Experiment gives Fe0.51Ni0.49 (50% Ni, taken as weight percent) a resistivity of 40 μΩ cm.
Experiments find that Mg0.9547Al0.0453 (300 K) has a resistivity of 13.5 μΩ cm.